MnF2 by measurement -> Néel temperature 67.33 K
Sr2NiWO6 (bulk form) by measurement -> Néel temperature 54 K
EuFeO3 (perovskite) by measurement -> Néel temperature 662 K
FeNb3S6 by measurement -> Néel temperature 45 K
GeCo2O4 (polycrystal, spinel) by measurement -> Néel temperature 20.8 K
PbCrO3 (Pm-3m, cubic perovskite) by measurement -> Néel temperature 240 K
MnSe by measurement -> Néel temperature 143 K
MnSiO3 by measurement -> Néel temperature 7 K
SmFeO3 (perovskite, Fe sublattice ordering, slightly canted) by measurement -> Néel temperature 673 K
Rb2MnF4 (I4/mmm, K2NiF4 type) by measurement -> Néel temperature 38.4 K
SmBa2Cu3O7 (Sm sublattice, superconducting sample with Tc about 92 K, slightly oxygen-deficient) by measurement -> Néel temperature 0.61 K
Fe1.5Rh0.5O3 by measurement -> Néel temperature 783 K
SmFeO3 (Fe sublattice ordering) by measurement -> Néel temperature 675 K
Mn2SiO4 by measurement -> Néel temperature 50 K
Sm (ordering on hexagonal sites) by measurement -> Néel temperature 106 K
Rb2MnF4 (same for both interlayer stacking orders) by measurement -> Néel temperature 38.3 K